By experiment, one obtains for GaP (at 4700 nm, cubic, d14, relative to GaAs d14 = 94 pm/V) a second-harmonic coefficient of 35 pm/V. By experiment, one obtains for LiIO3 (at 1064.2 nm, d14, relative to LiIO3 d31) a second-harmonic coefficient of 0.22 pm/V. Measurements on BaB2O4 (β, d31) yield a second-harmonic coefficient of -0.19 pm/V. Measurements on LiNbO3 (at 1064 nm, d33, congruent composition) yield a second-harmonic coefficient of 25 pm/V. Measurements on ZnO (at 1058.2 nm, hexagonal, d31) yield a second-harmonic coefficient of 2.1 pm/V. By experiment, one obtains for BaTiO3 (at 1058 nm, d31, 298 K) a second-harmonic coefficient of 14 pm/V. By experiment, one obtains for Se (at 10600 nm, trigonal, d11) a second-harmonic coefficient of 80 pm/V. By experiment, one obtains for LiIO3 (at 806 nm, d31) a second-harmonic coefficient of 5.2 pm/V. By experiment, one obtains for LiIO3 (d15) a second-harmonic coefficient of 5.5 pm/V. By experiment, one obtains for PbTiO3 (at 1064 nm, d15) a second-harmonic coefficient of 33 pm/V. Measurements on KH2PO4 (at 694.3 nm, d36) yield a second-harmonic coefficient of 0.48 pm/V. By experiment, one obtains for GaP (d14, for mid-IR use) a second-harmonic coefficient of 37 pm/V. By experiment, one obtains for KNbO3 (at 1060 nm, d24) a second-harmonic coefficient of 12 pm/V. Measurements on CdSiP2 (d36, for mid-IR use) yield a second-harmonic coefficient of 84 pm/V. Measurements on LiH2PO3 (at 1064 nm, d31, relative to quartz d11) yield a second-harmonic coefficient of 0.03 pm/V.